Laboratory data

Task: give the experimental result for RbBr (3p3/2, for Br).
Answer: core-level binding energy 182.1 eV

Task: give the experimental result for HfO2 (film, O 1s, for O).
Answer: core-level binding energy 530.4 eV

Task: give the experimental result for Rh (Rh 3d5/2, for Rh).
Answer: core-level binding energy 307.1 eV

Task: give the experimental result for CaH2 (3p, for Ca).
Answer: core-level binding energy 26.2 eV

Task: give the experimental result for Te (3s1/2, for Te).
Answer: core-level binding energy 1006 eV

Task: give the experimental result for Sn (4p1/2, one-particle approximation not valid, for Sn).
Answer: core-level binding energy 83.6 eV

Q: What core-level binding energy has been measured for Au (4f7/2, relative to Fermi level, for Au)?
A: 83.8 eV.

Task: give the experimental result for InI3 (red, 3d5/2, for In).
Answer: core-level binding energy 445.3 eV

Q: What core-level binding energy has been measured for CaSO4 (Ca 2p3/2, charge-corrected, for Ca)?
A: 348 eV.

Task: give the experimental result for NaBr (3d5/2, for Br).
Answer: core-level binding energy 68.9 eV

Q: What core-level binding energy has been measured for Ca (2s, for Ca)?
A: 438.4 eV.

Task: give the experimental result for Si (Si 2p doublet, approximate, for Si).
Answer: core-level binding energy 99 eV

Task: give the experimental result for CuO (2p3/2, C 1s set at 284.9 eV, for Cu).
Answer: core-level binding energy 933.7 eV

Q: What core-level binding energy has been measured for SiC (powder, Si 2p, powder treated at pH 3.5, for Si)?
A: 100.3 eV.

Q: What core-level binding energy has been measured for Fe3O4 (3p, one of two maxima, mixed Fe2+ and Fe3+, for Fe)?
A: 55.2 eV.

Q: What core-level binding energy has been measured for Ta (5p3/2, for Ta)?
A: 33.9 eV.

Task: give the experimental result for BaTi0.96Fe0.04O3 (P4mm, ceramic, tetragonal, 2p3/2, for Fe).
Answer: core-level binding energy 711.48 eV

Q: What core-level binding energy has been measured for Ag (3d5/2, energy-scale linearity check, for Ag)?
A: 368.22 eV.

Q: What core-level binding energy has been measured for Mo (M5 edge (3d5/2), for Mo)?
A: 227.9 eV.

Task: give the experimental result for Au (4f7/2, calibration reference line, for Au).
Answer: core-level binding energy 84 eV

Q: What core-level binding energy has been measured for Ta2O5 (amorphous, film, Ta 4f5/2, dual ion beam sputtered, for Ta)?
A: 28.16 eV.

Q: What core-level binding energy has been measured for YBa2Cu3O6.2 (polycrystal, 1s, relative to Fermi level, approximate, for O)?
A: 528 eV.

Q: What core-level binding energy has been measured for FeS2 (pyrite, 2p3/2, cleaved surface before etching, for S)?
A: 162.5 eV.

Task: give the experimental result for Mn (3s, for Mn).
Answer: core-level binding energy 82 eV